Laboratory data

composition	reflectance (experimental) [%]
CuFeSe2 (at 650 nm, eskebornite, in the basal plane)	37.9
Au2Bi (Fd-3m, at 400 nm, maldonite)	47